Experimental results

Measurements on TiO2 (film, at 640 nm, 280 nm thick, substrate at 175 C) yield a refractive index of 2.31.
Measurements on Sr0.75Ba0.25Nb2O6 yield a refractive index of 2.299.
Measurements on Cs2CuCl4 (at 589 nm, least principal value) yield a refractive index of 1.625.
By experiment, one obtains for Fe2O3 (R-3c, at 589 nm, hematite, least principal value) a refractive index of 2.94.